[measured] Y3Al5O12 (garnet, 298 K): refractive index = 1.8